Task: give the experimental result for Ti8Co3Ru18B8 (P4/mbm, 298 K).
Answer: unit cell a = 17.531 Å, c = 2.964 Å

Task: give the experimental result for Ga2Te3 (F-43m, disordered zincblende).
Answer: unit cell a = 5.906 Å

Q: What unit cell has been measured for H2 (P63/mmc, hcp, 14 K)?
A: a = 3.78 Å, c = 6.16 Å.

Q: What unit cell has been measured for K2Ca(CO3)2 (R-3, buetschliite)?
A: a = 5.38 Å, c = 18.12 Å.